Experimental results

(MnO)32(ZnO)17(Fe2O3)51 (ceramic) by measurement -> Curie temperature 185 °C
Fe3Si (approximate) by measurement -> Curie temperature 570 °C
Y2.2Ca0.8Fe4.15V0.4In0.45O12 (Ia-3d, ceramic, garnet) by measurement -> Curie temperature 135 °C
BaFe12O19 (film, M-type hexaferrite, measured in 8.0 kOe field) by measurement -> Curie temperature 448 °C
Ni0.64Zn0.36Fe2O4 (Fd-3m, spinel) by measurement -> Curie temperature 350 °C
Fe3GaAs (approximate, precipitates in GaAs) by measurement -> Curie temperature 100 °C
Fe0.98Si0.02 (1 wt% Si steel) by measurement -> Curie temperature 770 °C
Fe by measurement -> Curie temperature 750 °C
Gd2Fe17N2.4 by measurement -> Curie temperature 485 °C
Mn0.5Zn0.5Fe2O4 (ceramic) by measurement -> Curie temperature 110 °C
Fe3C by measurement -> Curie temperature 212 °C
Fe62Nb8B30 (amorphous, bulk metallic glass) by measurement -> Curie temperature 245 °C
Y3Fe4GaO12 (garnet) by measurement -> Curie temperature 167 °C
Fe0.92Ge0.08 (α solid solution, heat treated at 1000 C) by measurement -> Curie temperature 735 °C
Mn3.404Zn0.596N0.851 (powder, perovskite type) by measurement -> Curie temperature 45 °C
Fe0.936Si0.064 (3.3% Si by weight) by measurement -> Curie temperature 740 °C
Fe (99.98% purity) by measurement -> Curie temperature 770 °C